Measured properties

When Si (double donor, singly ionized Te+ (A-center), excited-state offset from effective-mass theory added, for Te, 77 K) is measured, the defect level below the conduction band is 411 meV.
When GaN (shallow donor, from 4/3 of measured 1s-2s separation, for Si, 15 K) is measured, the defect level below the conduction band is 29 meV.
When SiC (6H, donor, hexagonal site (h), for N) is measured, the defect level below the conduction band is 81 meV.
When ZnO (shallow donor, electron-irradiated, Zn interstitial or related complex, approximate, for Zn interstitial) is measured, the defect level below the conduction band is 30 meV.